Experiments find that VAl3 has a linear thermal expansion coefficient of 13.5 10⁻⁶/K.
Experiment gives Al2O3 (R-3c, ceramic, corundum, 99.9% pure, 1-6 um grains, 298 to 1273 K) a linear thermal expansion coefficient of 8.3 10⁻⁶/K.
Experiment gives In (273 to 373 K) a linear thermal expansion coefficient of 30.3 10⁻⁶/K.
Experiment gives (La0.2Ce0.2Nd0.2Sm0.2Eu0.2)PO4 (P21/c, ceramic, monazite, 573 to 1273 K) a linear thermal expansion coefficient of 8.9 10⁻⁶/K.
Experiments find that AlN (in the basal plane, 300 K) has a linear thermal expansion coefficient of 3.042 10⁻⁶/K.
Experiments find that NbC0.884 (fcc, 298 to 1773 K) has a linear thermal expansion coefficient of 8.1 10⁻⁶/K.
Experiment gives Si3N4 (ceramic, density 3.2 g/cm3, 298 to 1273 K) a linear thermal expansion coefficient of 3.2 10⁻⁶/K.
Experiment gives YB4 (P4/mbm, UB4 type, mean from 298 K to 773-973 K, along c) a linear thermal expansion coefficient of 6.4 10⁻⁶/K.
Experiment gives Mo (bcc) a linear thermal expansion coefficient of 5.43 10⁻⁶/K.
Experiments find that Be (polycrystal, unworked, isostatically pressed powder metallurgy metal, 278 to 333 K) has a linear thermal expansion coefficient of 11.4 10⁻⁶/K.
Experiment gives Gd3Sc2Ga3O12 (Ia-3d, garnet) a linear thermal expansion coefficient of 8 10⁻⁶/K.
Experiments find that PbTe (493 K) has a linear thermal expansion coefficient of 19.79 10⁻⁶/K.